Laboratory data

## Fe0.87Mg0.13Mn0.01Cr1.62Al0.25Ti0.08V0.02O4 (polycrystal, xieite, CaTi2O4 type, natural meteorite grain, Bbmm setting)
Measured results
unit cell: a = 9.462 Å, b = 9.562 Å, c = 2.916 Å